Laboratory data

Ni (approximate) was studied experimentally, and its longitudinal speed of sound equals 5.6 km/s.
As measured, Bi12GeO20 (I23, along [110]) is found to have a longitudinal speed of sound of 3.42 km/s.